Values from experiment

Q: What cohesive energy has been measured for Cs (sublimation energy of the metal)?
A: 19.1 kcal/mol.

Q: What cohesive energy has been measured for W (enthalpy of atomisation at 0 K, 0 K)?
A: 202.7 kcal/mol.

Q: What cohesive energy has been measured for La3S4?
A: 971.2 kcal/mol.

Q: What cohesive energy has been measured for Na2SO4 (standard atomization enthalpy)?
A: 687.7 kcal/mol.

Q: What cohesive energy has been measured for Be(OH)2 (atomization enthalpy at 298.15 K, 298.15 K)?
A: 517.98 kcal/mol.

Task: give the experimental result for Be (heat of atomization at 298 K, 298 K).
Answer: cohesive energy 77.9 kcal/mol

Task: give the experimental result for GaP (298 K).
Answer: cohesive energy 165.6 kcal/mol

Task: give the experimental result for Mg (sublimation enthalpy to monatomic gas at 298 K, 298 K).
Answer: cohesive energy 35.6 kcal/mol

Q: What cohesive energy has been measured for Sc (P63/mmc, close-packed hexagonal, heat of sublimation)?
A: 91 kcal/mol.

Task: give the experimental result for Li (heat of atomization, 300 K).
Answer: cohesive energy 38.4 kcal/mol

Q: What cohesive energy has been measured for C (graphite, sublimation heat, 0 K)?
A: 169.96 kcal/mol.

Q: What cohesive energy has been measured for Cs (heat of sublimation, 0 K)?
A: 18.8 kcal/mol.